Researchers measured Ti5Si3 (P63/mcm, D8_8, Mn5Si3 type) and found that its Vickers hardness is 986 kgf/mm². Researchers measured Cr (99.99% pure, iodide-process) and found that its Vickers hardness is 130 kgf/mm². When Ca4Mn3O3(CO3)(BO3)3 (gaudefroyite, approximate value, VHN 50 load) is measured, the Vickers hardness is 840 kgf/mm². Researchers measured ZrC (Fm-3m, NaCl type (B1), 50 g load) and found that its Vickers hardness is 2600 kgf/mm². When Ti (polycrystal, recrystallised, HV 10) is measured, the Vickers hardness is 115 kgf/mm². When Cu9S5 (digenite, natural mineral, mean) is measured, the Vickers hardness is 61 kgf/mm². Researchers measured Nb0.8Mo0.2 (polycrystal, HV 10, sintered, rolled, annealed 1700 °C 45 min) and found that its Vickers hardness is 245 kgf/mm². Researchers measured Al2O3 (ceramic, 2 kgf load, 98.6% alumina, sintered, density 3.89 g/cm3) and found that its Vickers hardness is 1740 kgf/mm². When Ag (polycrystal, annealed) is measured, the Vickers hardness is 30 kgf/mm². When MoBe12 (2.5 kg load, 298 K) is measured, the Vickers hardness is 950 kgf/mm². When SiB6 is measured, the Vickers hardness is 2300 kgf/mm². When W2C (microhardness) is measured, the Vickers hardness is 3000 kgf/mm². Researchers measured Nb0.6Ta0.4 (polycrystal, HV 10, sintered, rolled to 2.6 mm, annealed 1160 °C 30 min) and found that its Vickers hardness is 131 kgf/mm². Researchers measured Ni3Al (polycrystal, with 0.5 at.% Hf and 500 wt ppm B, powder hot isostatically pressed at 1300 C, microhardness, 298 K) and found that its Vickers hardness is 325 kgf/mm². When Nd3Ga5O12 (Ia-3d, (111) face, garnet) is measured, the Vickers hardness is 1300 kgf/mm². Researchers measured SiC (film, rf-sputtered hard coating) and found that its Vickers hardness is 4000 kgf/mm². Researchers measured Nd (α, as-cast, 298 K) and found that its Vickers hardness is 35 kgf/mm². When LiNbO3 ((001) face, load-corrected true hardness, sample B1) is measured, the Vickers hardness is 620 kgf/mm². When Mg (polycrystal, extruded) is measured, the Vickers hardness is 48 kgf/mm². Researchers measured Mo0.176W0.824 (411 K) and found that its Vickers hardness is 237 kgf/mm². Researchers measured Th (polycrystal, fcc, arc-melted ingot, 1075 ppm O) and found that its Vickers hardness is 58 kgf/mm². Researchers measured TiC (Fm-3m, NaCl type) and found that its Vickers hardness is 2900 kgf/mm². When Hf21Nb25Ti15V15Zr24 (bcc) is measured, the Vickers hardness is 389 kgf/mm². Researchers measured Zr (P63/mmc, alpha, hcp) and found that its Vickers hardness is 110 kgf/mm². Researchers measured Cr7C3 and found that its Vickers hardness is 1600 kgf/mm². Researchers measured Fe3O4 (magnetite, 100 g load, average, natural mineral) and found that its Vickers hardness is 592 kgf/mm². Researchers measured Pt0.442Rh0.558 (annealed) and found that its Vickers hardness is 150 kgf/mm². Researchers measured Al0.25CoCrFeNi (polycrystal, fcc, annealed, before nitriding) and found that its Vickers hardness is 260 kgf/mm². Researchers measured SiO2 (powder, sand particles) and found that its Vickers hardness is 700 kgf/mm². Researchers measured Ho (P63/mmc, hcp) and found that its Vickers hardness is 60 kgf/mm². Researchers measured VN (HV 0.05 (50 gf load)) and found that its Vickers hardness is 1560 kgf/mm². When MoB2 (hexagonal) is measured, the Vickers hardness is 1380 kgf/mm².